[experimental] CaCO3 (calcite): transverse speed of sound = 3.4 km/s
[experimental] H2O (ice, hexagonal, along c, 268 K): transverse speed of sound = 1.8 km/s